For C12A7, E_g = 7.0 eV. AlOs is a metal (E_g = 0 eV).